Measured properties

When K0.93Bi1.07F4.14 (for F) is measured, the activation energy of ionic conduction is 0.28 eV.
When KN3 (powder, pressed powder, 393 to 503 K) is measured, the activation energy of ionic conduction is 1.3 eV.
Researchers measured KCu4I5 (high-temperature region, near 280 C, for Cu) and found that its activation energy of ionic conduction is 0.22 eV.
Researchers measured (ZrO2)0.97(Y2O3)0.03 (ceramic, tetragonal, grain (bulk) part, undoped, for O) and found that its activation energy of ionic conduction is 0.95 eV.
When Sb2O5(H2O)5.4 (proton conduction, hydrated, for H) is measured, the activation energy of ionic conduction is 0.16 eV.
Researchers measured Ag2HgI4 (α, cation-disordered phase, above 50.7 C) and found that its activation energy of ionic conduction is 0.37 eV.
Researchers measured La0.9Sr0.1Ga0.8Ni0.2O3 (low oxygen partial pressure, total conductivity in the pressure-independent region, for O) and found that its activation energy of ionic conduction is 0.77 eV.
When Y0.10Mo0.05Er0.05Bi0.80O1.575 (Fm-3m, ceramic, cubic fluorite, low-temperature range, for O, 723 to 873 K) is measured, the activation energy of ionic conduction is 1.1 eV.
When AgPO3 (amorphous, glass, dc conductivity, for Ag) is measured, the activation energy of ionic conduction is 0.52 eV.
When Sr8LaNd(PO4)4(SiO4)2F2 (ceramic, apatite, from Arrhenius plot of sigma*T, sintered 72-83% dense, for F) is measured, the activation energy of ionic conduction is 1.1 eV.
Researchers measured Li3Fe2(PO4)3 (ceramic, monoclinic β-Fe2(SO4)3 type, grain dc conduction, combustion synthesis with glycine, for Li) and found that its activation energy of ionic conduction is 0.79 eV.
When (H3O)UO2PO4(H2O)3 (ceramic, II, for H) is measured, the activation energy of ionic conduction is 0.7 eV.